Values from experiment

compound & method & static permittivity \\
\hline
Bi2Te3 (along c, 15 K) & experiment & 75 \\
Ca0.7Sm0.3Ti0.7Al0.3O3 (Pnma, ceramic, orthorhombic perovskite, at microwave frequencies, sintered at 1350 °C) & experiment & 45 \\
Ba0.917Ca0.083TiO3 (ceramic, poled, free; 95 wt% BaTiO3, 5 wt% CaTiO3, in the basal plane, 298 K) & experiment & 1300 \\
HgS (α, along c) & experiment & 23.5 \\
Ca2La4Ti5O18 (ceramic, microwave frequency) & experiment & 49.3 \\
KTiOAsO4 (orthorhombic, eps22, constant stress, along Y) & experiment & 12 \\
GaN (P63mc, wurtzite, low frequency, along a) & experiment & 9.5 \\
Pb0.16La0.56Mg0.5W0.5O3 (ceramic, perovskite, A-site vacancies ordered, microwave frequency) & experiment & 29 \\
Ba3(VO4)2 (ceramic, at microwave frequency) & experiment & 11 \\
CuCl (F-43m, zincblende, clamped) & experiment & 7.7 \\
ZnSe (at 35 GHz, 296 K) & experiment & 8.976 \\
AlSb (cubic) & experiment & 12 \\
Pb5Ge2SiO11 (grown by glass remelting, along c, 298 K) & experiment & 340 \\
Ba3ZnTa2O9 (ceramic, perovskite, at 2 GHz, commercial ceramic) & experiment & 29 \\
ZnS (F-43m, sphalerite, at radio frequency) & experiment & 7.9 \\
PbTiO3 (film, at 1 kHz, sol-gel, random orientation) & experiment & 285 \\
BN (ceramic, at 1 MHz) & experiment & 4.1 \\
BaTiO3 (ceramic, poled, perpendicular to poling axis, unclamped) & experiment & 1450 \\
(Pb0.35Ca0.65)(Ca0.33Nb0.67)O3 (ceramic, perovskite, microwave frequency, over 94% dense) & experiment & 51.45 \\
Al2O3 (ceramic, 99.6% Al2O3 substrate, at 1 kHz) & experiment & 9.9 \\
LaNbO4 (ceramic, sintered at 1250 C) & experiment & 19.3 \\
Al2O3 (ceramic, 99% alumina, at 1 MHz, 298 K) & experiment & 9.95 \\
BaV2O6 (ceramic, microwave, sintered at 550 C for 1 h) & experiment & 11.2 \\
Sm3Ga5O12 (ceramic, at 14 GHz) & experiment & 12.35 \\